Laboratory data

AuEr (for Au, 4.2 K) by measurement -> quadrupole splitting 4.93 mm/s
KAl0.95Fe0.05Si3O8 (orthoclase, tetrahedral Fe3+, for Fe, 298 K) by measurement -> quadrupole splitting 0.68 mm/s
FeOOH (for Fe, 298 K) by measurement -> quadrupole splitting 0.66 mm/s
Fe5C2 (χ, site with largest field, for Fe, 298 K) by measurement -> quadrupole splitting 0.08 mm/s
AgAu(CN)4 (for Au, 4.2 K) by measurement -> quadrupole splitting 7.5 mm/s
ZnFeF5(H2O)2 (powder, inverse weberite, Fe3+ site, paramagnetic range, for Fe) by measurement -> quadrupole splitting 0.6 mm/s
Li7Sn2 (4h site, for Sn, 298 K) by measurement -> quadrupole splitting 1.13 mm/s
Fe(H2O)6(ClO4)2 (for Fe, 298 K) by measurement -> quadrupole splitting 1.4 mm/s
Fe2O3 (R-3c, hematite, hematite component in archaeological furnace lump, possibly impure, for Fe, 298 K) by measurement -> quadrupole splitting 0.209 mm/s
BaFe10Mn2O19 (hexaferrite, 4f2 site, for Fe, 80 K) by measurement -> quadrupole splitting 0.2 mm/s
Fe9(PO4)O8 (Fe(5) tetrahedral Fe(II), fit model II, for Fe, 292 K) by measurement -> quadrupole splitting 1.87 mm/s
Fe1.05Te (Fe1/2 site, magnetically ordered state, from sextet fit, for Fe, 4.2 K) by measurement -> quadrupole splitting 0.12 mm/s
FeSiO3 (pyroxene, octahedral Fe2+, larger-splitting site, for Fe, 77 K) by measurement -> quadrupole splitting 3.13 mm/s